Values from experiment

Experiments find that PuC (NaCl type, for Pu) has an ordered moment of 0.8 μB.
Experiments find that DyCo2Si2 (for Dy) has an ordered moment of 9.4 μB.
Experiments find that BiFeO3 (approximate, for Fe) has an ordered moment of 3.8 μB.
Experiments find that Tb (for Tb, 4.2 K) has an ordered moment of 9 μB.
Experiments find that TmCu2Si2 (for Tm) has an ordered moment of 3.2 μB.
Experiments find that PrBa2Cu3O6.65 (Cu1 site, saturation, for Cu) has an ordered moment of 0.1 μB.
Experiment gives PrOFeAs (powder, approximate value, for Fe) an ordered moment of 0.5 μB.
Experiment gives Pr2Fe14B (8j2 site, for Fe, 77 K) an ordered moment of 2.4 μB.
Experiments find that Pt0.68Fe0.32 (antiferromagnetic phase, k = [1/2 0 0], for Fe, 4.2 K) has an ordered moment of 3.3 μB.
Experiments find that Mn3Zn0.99N (polycrystal, antiperovskite, M_PTE phase, Mn I site, for Mn, 90 K) has an ordered moment of 2.32 μB.
Experiment gives MnNiGe (Pnma, TiNiSi type, approximate literature value, for Mn, 80 K) an ordered moment of 2.86 μB.
Experiment gives UPt3 (approximate, for U) an ordered moment of 0.02 μB.
Experiment gives MgCr2O4 (Fd-3m, for Cr, 4.2 K) an ordered moment of 2.63 μB.
Experiments find that Co2MnSn (Fm-3m, L2_1, for Mn) has an ordered moment of 3.6 μB.
Experiment gives Fe3Si (Fm-3m, DO3, Fe [A,C] site, 4 Fe and 4 Si neighbours, for Fe) an ordered moment of 1.35 μB.
Experiments find that HoPd2Sn (Fm-3m, L2_1 (Heusler), for Ho) has an ordered moment of 4.4 μB.
Experiment gives Er0.9Tb0.1 (basal-plane component of cone, average per rare-earth atom, in the basal plane, 4.2 K) an ordered moment of 4.7 μB.
Experiment gives Mn3Sn (approximate, non-collinear 120 degree order, for Mn) an ordered moment of 3 μB.
Experiments find that Ni49Mn30Ga21 (Fm-3m, L2_1, Ni on Ni site, austenite close below Curie temperature, 2 T, for Ni) has an ordered moment of 0.151 μB.
Experiment gives TbNi4B (for Tb, 1.6 K) an ordered moment of 5.7 μB.
Experiments find that Ce(Ru0.35Rh0.65)2Si2 (for Ce) has an ordered moment of 0.65 μB.
Experiment gives FeRh (Pm-3m, CsCl type, for Rh) an ordered moment of 0.9 μB.
Experiment gives Mn (I-43m, α, site I, low temperature, for Mn) an ordered moment of 1.9 μB.
Experiments find that FeP (Pnma, Fe I site, for Fe, 4.2 K) has an ordered moment of 0.46 μB.